Values from experiment

composition	melting point (measured) [°C]
Ni5P2 (HT, incongruent)	1161
WSi2 (tetragonal)	2165
Ti5Si3	2150
TaN	2800
HfO2 (freezing point)	2753
GaP (F-43m, zincblende)	1450
Pb5Ge3O11	738
Rb2Te	775
RbBe2F5	462
Ca(NO3)2(H2O)4	39.7
YBa2Cu3O7 (incongruent, peritectic decomposition, no Ag added)	1015
KCuZnS2 (tetragonal)	915
NbC	3760
CeS	2450
Ca3B2O6	1479
TiAl (P4/mmm, L1_0)	1480
PbO (in air)	888
B6Si	1980
NaOH(H2O)	64.2
Pb (99.9% min purity)	327
NaPO3	610
CuI	595
NO3F (solid)	-181
Cs3CrCl6	838
TaC (cubic, listed as melting or decomposition)	3900
Cu2O	1232
Pu	639.6
K2SeO3	875
PtSi	1229
Cr5B3 (tetragonal)	2000
Mn3O4	1562
Rh (cubic)	1955